Laboratory data

NaAlSiO4 (at 589 nm, biaxial form, greatest principal value) | experimental | refractive index 1.514
Ge | experimental | refractive index 4.001
InSb (amorphous, film, zero-frequency limit, electronic part only, 298 K) | experimental | refractive index 4.5
ZrSiO4 (I41/amd, at 589 nm, zircon, in the basal plane, 298 K) | experimental | refractive index 1.924